Values from experiment

Task: give the experimental result for CrO2 (P42/mnm, rutile).
Answer: Curie temperature 394 K

Task: give the experimental result for Rb2CrCl4.
Answer: Curie temperature 53 K